NaInS2 (E_g = 2.3 eV) is a semiconductor. The energy gap in Nd4InSbS9 amounts to 2.12 eV.